K2Mg5Al(OH)4Si5Al3O20 (at 589 nm, eastonite, middle principal value) was studied experimentally, and its refractive index equals 1.6. As measured, PbS (at 3000 nm, 298 K) is found to have a refractive index of 4.1. CsV(SO4)2(H2O)12 (at 589 nm) was studied experimentally, and its refractive index equals 1.5. Na3AlF6 (at 5000 nm) was studied experimentally, and its refractive index equals 1.4.